Values from experiment

Al2SiO5 (at 589 nm, sillimanite) by measurement -> birefringence 0.015
CaSO4(H2O)2 (at 589 nm, gypsum, massive alabaster variety) by measurement -> birefringence 0.01